Experimental results

Zn(OH)2 (P212121, at 589 nm, wülfingite, middle principal value) by measurement -> refractive index 1.578
SiO2 (amorphous, at 1e+06 nm, at 300 GHz, partly sample-dependent) by measurement -> refractive index 1.96
Mn0.58Fe0.42CO3 (at 589 nm, oligonite, trigonal, in the basal plane) by measurement -> refractive index 1.84
CeBr3 (at 370 nm, at emission peak wavelength) by measurement -> refractive index 1.9